Experimental results

In the laboratory, DyAlO3 shows a Néel temperature of 3.525 K.
According to lab measurements, Gd(OH)3 (LaCl3 type) has a Néel temperature of 0.94 K.
In the laboratory, Tm (c-axis modulated structure) shows a Néel temperature of 56 K.
In the laboratory, Sr2CuO2Cl2 (I4/mmm, K2NiF4 type) shows a Néel temperature of 257 K.